Experimental results

## CdGeAs2
Measured results
Debye temperature: 253 K

## MgO (elastic, 300 K)
Measured results
Debye temperature: 945 K